composition, source, unit cell
Ba(In0.5Ta0.5)O3 ((NH4)3FeF6 type ordered perovskite), experimental, a = 8.28 Å
NaAgIn2GeS6 (monoclinic), experimental, "a = 12.076 Å, b = 7.626 Å, c = 12.184 Å"
TaC (fcc), experimental, a = 4.445 Å
LiAlSi2O6(H2O) (bikitaite), experimental, "a = 8.606 Å, b = 4.962 Å, c = 7.6 Å"
"NdFe4Sb12 (Im-3, filled skutterudite)", experimental, a = 9.13 Å
"ZrB2 (P6/mmm, AlB2 type)", experimental, c = 3.537 Å
"Al2O3 (powder, δ, orthorhombic cell, minority phase in unmilled grains)", experimental, "a = 8.027 Å, b = 7.989 Å, c = 11.633 Å"
"Ca4Mg(UO2)2(CO3)6F2(H2O)17 (albrechtschraufite, triclinic cell)", experimental, c = 11.622 Å
Al, experimental, a = 4.033 Å
"Sn (I41/amd, metallic, A5, phase stable above 13.2 C)", experimental, "a = 5.831 Å, c = 3.181 Å"
SnO2 (tetragonal), experimental, "a = 4.75 Å, c = 3.19 Å"
"MnTa3N4 (hP8, probably TiAs type)", experimental, "a = 3.023 Å, c = 10.49 Å"